Researchers measured Cu0.7Zn0.3 (polycrystal, yellow brass) and found that its transverse speed of sound is 2110 m/s.

When K0.47Na0.53NbO3 (poled along [001]C, along [001], 298 K) is measured, the transverse speed of sound is 4180 m/s.